Experimental results

Nb (polycrystal, zero coverage limit, for CO, 298 K) by measurement -> heat of adsorption 553 kJ/mol
Ge (for CO) by measurement -> heat of adsorption 13 kJ/mol
Rh (chemisorption, for H2) by measurement -> heat of adsorption 109 kJ/mol
Ni (chemisorption, for O2) by measurement -> heat of adsorption 481 kJ/mol
SiO2 (faujasite (FAU), microporous pure-silica zeolite, initial heat, for N2) by measurement -> heat of adsorption 15 kJ/mol
Ni (polycrystal, zero coverage limit, for C2H4, 298 K) by measurement -> heat of adsorption 244 kJ/mol
Fe ((111) face, initial heat, low coverage, for CO) by measurement -> heat of adsorption 91 kJ/mol
Zr (polycrystal, zero coverage limit, for N2, 298 K) by measurement -> heat of adsorption 630 kJ/mol